compound & method & unit cell \\
\hline
Ca5(PO4)3F (P63/m, fluorapatite) & experiment & a = 9.37 Å, c = 6.88 Å \\
ZrV2O7 (Pa-3, ceramic, cubic, 300 K) & experiment & a = 8.77 Å \\
Si0.24V0.753Mn0.007 (Pm-3n, A15) & experiment & a = 4.72 Å \\
Pb4SCl6 (orthorhombic) & experiment & a = 4.23 Å, b = 9.22 Å, c = 14.96 Å \\
CoSb2 (arsenopyrite, 298 K) & experiment & b = 6.38 Å \\
K2LiBi(NO2)6 (J2_1 or related cubic structure) & experiment & a = 10.56 Å \\
TiN (powder, slightly impure (1.9 wt% O, 0.5 wt% C); calibrated to Au a = 4.0704) & experiment & a = 4.24 Å \\
Cu0.335Se0.582(HSeO3)2CuCl3(H2O)3 (298 K) & experiment & a = 7.18 Å, b = 9.07 Å, c = 17.73 Å \\